Laboratory data

By experiment, one obtains for LiNbO3 (R3c, congruent composition) an elastic constant C14 of 8.3 GPa.
Measurements on Al2O3 (R-3c, corundum, positive sign chosen by convention) yield an elastic constant C14 of 22 GPa.
By experiment, one obtains for Bi2Te3 (R-3m, 300 K) an elastic constant C14 of 13 GPa.
Measurements on Te (trigonal, constant electric field) yield an elastic constant C14 of 12 GPa.
Measurements on Bi (adiabatic, 298 K) yield an elastic constant C14 of 7.2 GPa.
By experiment, one obtains for HgS (α (cinnabar), constant electric field) an elastic constant C14 of 11 GPa.
By experiment, one obtains for CaCO3 (R-3c, calcite, 423 K) an elastic constant C14 of -20 GPa.
Measurements on La3Ga5SiO14 (langasite, 298 K) yield an elastic constant C14 of 14 GPa.
Measurements on SiO2 (α-quartz, sign depends on axis convention, 298 K) yield an elastic constant C14 of -18 GPa.